Values from experiment

- Li5GeP3 (Fm-3m, CaF2 type, X-ray density): density (measured) 2.18 g/cm³
- Ca3(SO3)2(SO4)(H2O)12 (R-3c, orschallite, from unit cell): density (measured) 1.87 g/cm³
- NaHSO4 (298 K): density (measured) 2.47 g/cm³
- Am (double cph, 293 K): density (measured) 13.67 g/cm³
- LiIO3 (305 K): density (measured) 4.502 g/cm³
- NiO (Fm-3m, approximate): density (measured) 6.7 g/cm³
- Cu (given as relative density): density (measured) 8.9 g/cm³
- Pb3CuBi7Se4S10 (P21/m, nordströmite): density (measured) 7.12 g/cm³
- CuSO4(H2O)5 (289 K): density (measured) 2.284 g/cm³
- NaCl (Fm-3m, halite): density (measured) 2.16 g/cm³
- Sc (hcp, 298 K): density (measured) 2.99 g/cm³
- Cu3AsSe3 (Fd-3m, mgriite, calculated from X-ray cell): density (measured) 4.9 g/cm³
- CuCl2(H2O)2: density (measured) 2.47 g/cm³
- TiO2 (P42/mnm, rutile, theoretical density): density (measured) 4.3 g/cm³
- Ca2Co(AsO4)2(H2O)2 (roselite, α): density (measured) 3.7 g/cm³
- KCl (lightly Li-doped): density (measured) 2 g/cm³
- SiO2 (quartz, 298 K): density (measured) 2.7 g/cm³
- MgCa2Si2O7 (akermanite): density (measured) 2.94 g/cm³
- BaCu3(VO4)2(OH)2 (C2/c, vesignieite, X-ray density): density (measured) 4.69 g/cm³
- BaZn0.5U0.5O3 (perovskite, from unit-cell volume): density (measured) 7.56 g/cm³
- Cu1.77S (digenite, deformed fluorite, cubic, X-ray density, S-rich side, 298 K): density (measured) 5.602 g/cm³
- Mn0.25NbS2 (hexagonal): density (measured) 4.65 g/cm³
- MnCl2(H2O)4 (298 K): density (measured) 2.03 g/cm³
- PbFe6(SO4)4(OH)12 (plumbojarosite): density (measured) 3.7 g/cm³
- CoSb (hexagonal, 298 K): density (measured) 8.8 g/cm³
- Lu (293 K): density (measured) 9.849 g/cm³
- CsCdSmSe3 (orthorhombic, calculated from X-ray cell, 153 K): density (measured) 5.529 g/cm³
- Fe2TiO4 (Fd-3m, ulvospinel, inverse spinel, approximate): density (measured) 4.8 g/cm³
- Al2O3 (whisker, given as specific gravity, 298 K): density (measured) 4 g/cm³
- Bi(NO3)3(H2O)5 (293 K): density (measured) 2.83 g/cm³
- KAl3(SO4)2(OH)6 (alunite, approximate, given as specific gravity): density (measured) 2.71 g/cm³
- Na2Mn8(Si11AlO29)(OH)7(H2O)11 (eggletonite): density (measured) 2.76 g/cm³